Measurements on Cd yield a stacking-fault energy of 0.17 J/m².
By experiment, one obtains for Cu0.963Sn0.037 (intrinsic fault, 298 K) a stacking-fault energy of 0.033 J/m².
By experiment, one obtains for Ni76Al24 (Pm-3m, L12, complex stacking fault (CSF) on {111}, from superdislocation dissociation) a stacking-fault energy of 0.21 J/m².
By experiment, one obtains for Ni3V (I4/mmm, DO_22, extrinsic stacking fault (ESF), analysed as cubic, 298 K) a stacking-fault energy of 0.031 J/m².
By experiment, one obtains for Cu (fcc, approximate value) a stacking-fault energy of 0.04 J/m².
By experiment, one obtains for Cu a stacking-fault energy of 0.04 J/m².
Measurements on Pd (298 K) yield a stacking-fault energy of 0.17 J/m².
Measurements on Ti3Al (P63/mmc, α2 (D0_19), superlattice intrinsic stacking fault) yield a stacking-fault energy of 0.069 J/m².
By experiment, one obtains for Ni0.78Cr0.22 (intrinsic fault, 298 K) a stacking-fault energy of 0.04 J/m².
By experiment, one obtains for SiC (P63mc, 4H, intrinsic fault, crystal deformed at 1300 °C) a stacking-fault energy of 0.015 J/m².